Measured properties

Q: What bulk modulus has been measured for Rh?
A: 269 GPa.

Q: What bulk modulus has been measured for ZrSiSe (P4/nmm, tetragonal P4/nmm, Birch-Murnaghan fit, B0' = 16, 298 K)?
A: 80 GPa.

Q: What bulk modulus has been measured for Cu0.530Ni0.470 (polycrystal, 298 K)?
A: 156.4 GPa.

Task: give the experimental result for GaAs (from single-crystal elastic constants, 300 K).
Answer: bulk modulus 74.8 GPa

Task: give the experimental result for Pt (from cubic single-crystal elastic constants, 300 K).
Answer: bulk modulus 282.7 GPa

Task: give the experimental result for Li (isothermal).
Answer: bulk modulus 11.55 GPa

Task: give the experimental result for AlSb (F-43m, zincblende).
Answer: bulk modulus 55 GPa

Q: What bulk modulus has been measured for TbMnO3 (Pnma, orthorhombic, Birch-Murnaghan fit, K0' free, 298 K)?
A: 188 GPa.

Q: What bulk modulus has been measured for BAs?
A: 148 GPa.

Q: What bulk modulus has been measured for CsPbCl3 (Pm-3m, cubic perovskite, adiabatic, Hill average from single-crystal elastic constants, 323 K)?
A: 20.5 GPa.

Q: What bulk modulus has been measured for Si (Fd-3m, diamond)?
A: 99.23 GPa.

Q: What bulk modulus has been measured for Mo (isothermal, 298 K)?
A: 261 GPa.

Task: give the experimental result for ZnSe.
Answer: bulk modulus 62 GPa

Q: What bulk modulus has been measured for Pd (fcc)?
A: 180 GPa.

Q: What bulk modulus has been measured for MgO (ceramic, density 3.506 g/cm3, 298 K)?
A: 156.4 GPa.

Task: give the experimental result for Ca5(PO4)3OH (hydroxyapatite, isotropic polycrystalline average).
Answer: bulk modulus 83.9 GPa

Task: give the experimental result for Ge2Sb2Te5 (trigonal).
Answer: bulk modulus 44 GPa